The band gap of Ga0.5In0.5As is 0.72 eV.

Consider Zn₃As₂, which has a band gap of 0.93 eV.

What is the band gap of UAs? It has none, as it is a metal.

For LaFe₂As₂, the band gap is zero.